Q: What reflectance has been measured for Ag3Mn2Pb4Sb7As4S24 (P21/c, at 548.3 nm, oyonite, Rmin of bireflectant section)?
A: 32 %.

Task: give the experimental result for V (at 600 nm).
Answer: reflectance 58 %